| compound | heat capacity [J/(mol K)], lab-measured |
|---|---|
| Th (Fm-3m, fcc, 298 K) | 27.4 |
| Cu0.55Ni0.45 (nominal 55Cu-45Ni alloy) | 24.1 |
| KAlSi2O6 (leucite, 298 K) | 163.8 |
| Ti (P63/mmc, α (hcp), mean over 0-100 C, 273 to 373 K) | 25.2 |
| AuCl (298 K) | 48.7 |
| Sb (273 K) | 25.4 |
| Pt | 26.38 |
| BeCl2 (β, 298 K) | 62.4 |